Experimental results

Q: What refractive index has been measured for Zn5(OH)6(CO3)2 (at 589 nm, hydrozincite, natural mineral, about 1% Mg on Zn site, least principal value)?
A: 1.64.

Q: What refractive index has been measured for In0.53Al0.11Ga0.36As (film, at 632.8 nm)?
A: 3.876.

Q: What refractive index has been measured for Ag2S2O6(H2O)2 (at 589 nm, middle principal value)?
A: 1.662.

Task: give the experimental result for K2Zn(CN)4 (at 671 nm).
Answer: refractive index 1.406

Q: What refractive index has been measured for Hf (at 563.5 nm, in the basal plane)?
A: 3.18.

Q: What refractive index has been measured for Si (at 2554 nm, 104 K)?
A: 3.4117.

Task: give the experimental result for SiO2 (at 589 nm, coesite, greatest principal value).
Answer: refractive index 1.597

Task: give the experimental result for NiSi (film, at 213.8 nm, polycrystalline film).
Answer: refractive index 1.167

Task: give the experimental result for Ca1.995Fe0.995Al1.935Si3.055O12(OH) (at 589 nm, epidote, natural, least principal value).
Answer: refractive index 1.736

Q: What refractive index has been measured for Bi12SiO20 (I23, at 633 nm)?
A: 2.54.

Q: What refractive index has been measured for Na8Al6Si6O24Cl2 (at 589 nm, sodalite, mean index)?
A: 1.48.

Q: What refractive index has been measured for Fe (at 775 nm)?
A: 2.87.